| compound | activation energy of diffusion [kcal/mol], measured |
|---|---|
| Ni (high-temperature self-diffusion, for Ni) | 67 |
| SiO2 (amorphous, for He, 573 to 1307 K) | 6.61 |